Laboratory data

| composition | unit cell, experimental |
|---|---|
| ZnAgAs (C1) | a = 5.9 Å |
| Zn3Cl6(H2O)4 | a = 6.29 Å, b = 12.82 Å, c = 15.94 Å |
| EuGa2Te4 (orthorhombic, subcell) | a = 11.06 Å, b = 11 Å, c = 6.6 Å |
| Sb2S2Se | a = 11.545 Å, b = 3.889 Å, c = 11.395 Å |